Pb4(BO3)2SO4
Band gap: 3.65 eV

Cd2GeO4
Band gap: 3.15 eV